Measured properties

Researchers measured NaFeGe2O6 (C2/c, powder, pyroxene, monoclinic C2/c, Curie-Weiss fit above 100 K) and found that its Curie-Weiss temperature is -135 K.
When YbCoO3 (powder, fit 375-850 K, 375 to 850 K) is measured, the Curie-Weiss temperature is -107 K.
Researchers measured Fe0.813Al0.187 (Curie-Weiss fit between 1350 and 1500 K) and found that its Curie-Weiss temperature is 1044 K.
Researchers measured U0.4Gd0.6Ga2 (P6/mmm, AlB2 type) and found that its Curie-Weiss temperature is 4 K.